As measured, Co (surface tension of solid, 1678 K) is found to have a mean surface energy of 2.282 J/m².

As measured, Ni (at high temperature) is found to have a mean surface energy of 1.9 J/m².

Nb (2523 K) was studied experimentally, and its mean surface energy equals 2.1 J/m².

W (2030 K) was studied experimentally, and its mean surface energy equals 2.9 J/m².

As measured, Cu (at melting point, in vacuum) is found to have a mean surface energy of 1.52 J/m².

As measured, Cu (1223 to 1283 K) is found to have a mean surface energy of 1.52 J/m².

As measured, Au (reported as surface stress, near melting point, 1193 K) is found to have a mean surface energy of 1.68 J/m².

As measured, Au (98% Au + 2% Ag foil, mean over temperature range, 923 to 1123 K) is found to have a mean surface energy of 1.31 J/m².

SiC (ceramic) was studied experimentally, and its mean surface energy equals 2.8 J/m².

Sn (in vacuum, 490 K) was studied experimentally, and its mean surface energy equals 0.673 J/m².

As measured, Au (in inert atmosphere, averaged over orientations, 1173 K) is found to have a mean surface energy of 1.4 J/m².

As measured, Ni (Fm-3m, fcc, average orientation) is found to have a mean surface energy of 2.28 J/m².

Al2O3 (solid, 2123 K) was studied experimentally, and its mean surface energy equals 0.905 J/m².

As measured, ZrO2 (monoclinic, surface enthalpy, hydrated surface, averaged over facets) is found to have a mean surface energy of 2.9 J/m².

Na (polycrystal, bcc) was studied experimentally, and its mean surface energy equals 0.273 J/m².

Na (Im-3m, bcc) was studied experimentally, and its mean surface energy equals 0.22 J/m².